Measurements on Si (maximum, for Al) yield a solid solubility of 1.3e+19 per cm³.
By experiment, one obtains for Si (doped with 8e13 cm-3 P, for Mn, 1127 K) a solid solubility of 8.9e+12 per cm³.
By experiment, one obtains for Si (at the melting point of Si, for C) a solid solubility of 3.5e+17 per cm³.
Measurements on Si (maximum, equilibrium solubility limit, for As) yield a solid solubility of 1.5e+21 per cm³.